According to lab measurements, Be3Al2Si6O18 (P6/mcc, at 589 nm, beryl, Linde synthetic emerald, Cr-doped, along c) has a refractive index of 1.6.
According to lab measurements, Pb2(CO3)Cl2 (P4/mbm, at 589 nm, phosgenite, along c) has a refractive index of 2.1.